Reported measurements

- KCl (at 83000 nm, sylvite, residual-ray band): reflectance (measured) 37.5 %
- GaP (at 24000 nm, polished surface): reflectance (measured) 6 %